Measured properties

In the laboratory, Be (polycrystal, hot-pressed mirror blank) shows a thermal conductivity of 1.9 W/(cm K).
In the laboratory, C (diamond, type IIa, 273.2 K) shows a thermal conductivity of 26 W/(cm K).
According to lab measurements, Ag (practically constant over the range, 100 to 1000 K) has a thermal conductivity of 4.2 W/(cm K).
In the laboratory, GaP (F-43m, zincblende, 300 K) shows a thermal conductivity of 0.8 W/(cm K).
According to lab measurements, CaMg(CO3)2 (dolomite) has a thermal conductivity of 0.058 W/(cm K).
According to lab measurements, Cr (700 K) has a thermal conductivity of 0.76 W/(cm K).
In the laboratory, Se (in the basal plane, 298 K) shows a thermal conductivity of 0.013 W/(cm K).
According to lab measurements, GaN (P63mc, wurtzite, 300 K) has a thermal conductivity of 1.7 W/(cm K).
In the laboratory, Pu (monoclinic, 298 K) shows a thermal conductivity of 0.067 W/(cm K).
In the laboratory, Ge (cubic) shows a thermal conductivity of 0.59 W/(cm K).
According to lab measurements, CaTiO3 (405.5 K) has a thermal conductivity of 0.043 W/(cm K).
In the laboratory, BeO (ceramic, sintered, density 2.8 g/cm3, 573 K) shows a thermal conductivity of 0.84 W/(cm K).